Measured properties

formula	unit cell (measured)
Cr2CdO4 (spinel)	a = 8.58 Å